## Nb2Be17 (polycrystal, 1033 K)
Experimental results
Young's modulus: 283 GPa

## Ti (polycrystal, commercial purity, annealed sheet, 293 K)
Experimental results
Young's modulus: 105 GPa

## Al2O3 (amorphous, film, approximate, at about 160 nm indentation depth, strong indentation size effect, sputtered film, nanoindentation, 298 K)
Experimental results
Young's modulus: 150 GPa

## Si
Experimental results
Young's modulus: 138 GPa

## Si (film, polysilicon, random grains)
Experimental results
Young's modulus: 160 GPa

## BeO (ceramic, rough typical value)
Experimental results
Young's modulus: 360 GPa

## H2O (ice, adiabatic)
Experimental results
Young's modulus: 9.3 GPa

## Zr (crystal bar, 533 K)
Experimental results
Young's modulus: 75.8 GPa

## SiC (approximate value, 293 K)
Experimental results
Young's modulus: 469 GPa

## SN (along b)
Experimental results
Young's modulus: 29.8 GPa

## P2O5 (amorphous, 293 K)
Experimental results
Young's modulus: 31.3 GPa

## MgAl2O4 (isotropic average from single-crystal elastic constants, 298 K)
Experimental results
Young's modulus: 294 GPa

## TiB2 (298 K)
Experimental results
Young's modulus: 560 GPa

## Si3N4 (ceramic, gas-pressure sintered)
Experimental results
Young's modulus: 275 GPa

## SiC (chemical vapour deposited)
Experimental results
Young's modulus: 421 GPa

## SiC (ceramic, 98% dense, mechanically alloyed and spark plasma sintered)
Experimental results
Young's modulus: 380 GPa

## TaC0.994 (ceramic, hot-pressed, 15% porosity, adjusted to zero porosity, 298 K)
Experimental results
Young's modulus: 538 GPa

## SiO2 (quartz, 0° X-cut, along a)
Experimental results
Young's modulus: 83 GPa

## NaF (Fm-3m, polycrystal, NaCl structure, Voigt-Reuss-Hill average of single-crystal constants, 298 K)
Experimental results
Young's modulus: 76.99 GPa

## Mo (reinforcement filament or whisker)
Experimental results
Young's modulus: 359 GPa

## Ce (Fm-3m, γ, fcc, 298 K)
Experimental results
Young's modulus: 30 GPa

## Mo (approximate handbook value, 298 K)
Experimental results
Young's modulus: 320 GPa

## Ag (fcc, commercial purity)
Experimental results
Young's modulus: 76 GPa

## SiC (1503 K)
Experimental results
Young's modulus: 350 GPa

## Si3N4 (ceramic, β, isotropic polycrystal)
Experimental results
Young's modulus: 310 GPa

## MgO (ceramic)
Experimental results
Young's modulus: 280 GPa

## LiSrAlF6 (Cr-doped laser crystal)
Experimental results
Young's modulus: 100 GPa

## BaTiO3 (ceramic, approximate, about 99% dense, 298 K)
Experimental results
Young's modulus: 100 GPa

## Mo
Experimental results
Young's modulus: 343.35 GPa

## Fe (Im-3m, α, bcc, along [100])
Experimental results
Young's modulus: 135 GPa

## Al2O3 (ceramic, commercial dense ceramic, 293 K)
Experimental results
Young's modulus: 345 GPa

## Mo (Im-3m, bcc)
Experimental results
Young's modulus: 329 GPa